Table 6. Band gap of some solids
Material	Eg (eV)
Cu2ZnSiTe4	1.47
ZnTe	2.26